Measured properties

formula	unit cell (measured)
PbSe (Fm-3m, NaCl type)	a = 6.15 Å
TiN (fcc)	a = 4.246 Å
Ca6Si10O26(H2O)3 (truscottite)	a = 9.72 Å, c = 18.71 Å
CuIn0.8Ga0.2Se2 (I-42d, chalcopyrite)	a = 5.73 Å, c = 11.44 Å
Ni2Si	a = 4.99 Å, b = 3.72 Å, c = 7.01 Å
Cs2K2Cd3O5 (triclinic)	a = 9.832 Å, b = 9.18 Å, c = 6.535 Å
Li0.2Mn2O4 (Fd-3m, powder, spinel)	a = 8.03 Å
YbGa2.64 (P6/mmm, AlB2-type superstructure)	a = 13.025 Å, c = 8.36 Å
VO1.20 (Fm-3m, B1)	a = 4.128 Å
Ca5As3 (P63/mcm, Mn5Si3 type)	a = 8.43 Å, c = 6.75 Å
RuSr2GdCu2O8 (film, Ru-1212, triple perovskite, epitaxial film on SrTiO3, about 35% impurity phases)	c = 11.54 Å
Sr0.98AlEu0.02Si4N7 (α, orthorhombic)	c = 4.948 Å